Measured properties

Researchers measured Mn7SiO12 (I41/acd, braunite) and found that its unit cell is a = 9.44 Å, c = 18.76 Å.

When ZnO (film, c-axis oriented film on (0001) alpha-Al2O3) is measured, the unit cell is c = 5.207 Å.

When Mg3Al2(SiO4)3 (Ia-3d, pyrope garnet) is measured, the unit cell is a = 11.53 Å.

When EuNiGe3 (I4mm, polycrystal, BaNiSn3 type) is measured, the unit cell is a = 4.339 Å, c = 9.887 Å.

When Gd2(SO4)3 (β, monoclinic, B2/b setting, unique axis c) is measured, the unit cell is a = 21.31 Å, b = 6.798 Å, c = 6.608 Å.

When GeGa4Se8 (F-43m, high-temperature modification, ZnS structural type) is measured, the unit cell is a = 5.45 Å.

Researchers measured Dy6Cu8Ge8 (Gd6Cu8Ge8 type) and found that its unit cell is a = 13.845 Å, b = 6.618 Å, c = 4.173 Å.

Researchers measured Na(ClO3)0.59(BrO3)0.41 (303 K) and found that its unit cell is a = 6.64 Å.

When SrI2(H2O)6 is measured, the unit cell is a = 8.53 Å, c = 4.3 Å.

Researchers measured CaCo(OH)(AsO4) (cobaltaustinite) and found that its unit cell is a = 7.498 Å, b = 9.006 Å, c = 5.92 Å.

When YBa2Cu3O7 is measured, the unit cell is a = 3.822 Å, b = 3.891 Å.

When UCo (Ba) is measured, the unit cell is a = 6.353 Å.

Researchers measured TlNiF3 (Pm-3m, cubic perovskite, metastable high-pressure phase) and found that its unit cell is a = 4.11 Å.

Researchers measured Ca5(PO4)3(OH) (apatite) and found that its unit cell is a = 9.42 Å, c = 6.88 Å.

Researchers measured Ca3Si(OH)6(CO3)(SO4)(H2O)12 (thaumasite, 301 K) and found that its unit cell is a = 11.055 Å, c = 10.413 Å.

When NbSe2Cl2 (monoclinic) is measured, the unit cell is a = 6.65 Å, b = 11.44 Å, c = 6.96 Å.